Reported measurements

In the laboratory, Sn (Fd-3m, α (gray tin), TO and LO degenerate at zone centre, 90 K) shows a zone-centre TO phonon of 6 THz.